Values from experiment

[lab-measured] AgNO3 (β): heat of fusion = 11.6 kJ/mol
[lab-measured] CaAl2Si2O8 (anorthite, synthetic anorthite): heat of fusion = 123 kJ/mol
[lab-measured] TiO2: heat of fusion = 68 kJ/mol
[lab-measured] Ni (Fm-3m, A1 (fcc)): heat of fusion = 17.8 kJ/mol
[lab-measured] Al: heat of fusion = 10.48 kJ/mol
[lab-measured] Na2CO3 (1124 K): heat of fusion = 29.71 kJ/mol
[lab-measured] Ba(OH)2: heat of fusion = 14.2 kJ/mol
[lab-measured] CaCl2: heat of fusion = 28.8 kJ/mol
[lab-measured] CdBr2: heat of fusion = 33.35 kJ/mol
[lab-measured] Bi2Se3 (R-3m): heat of fusion = 86.6 kJ/mol
[lab-measured] PbClF (tetragonal): heat of fusion = 36.74 kJ/mol
[lab-measured] Ni: heat of fusion = 17.04 kJ/mol